Laboratory data

BN (P63/mmc, ceramic, hexagonal, hot isostatically pressed, along a, 300 K) by measurement -> thermal conductivity 50 W/(m K)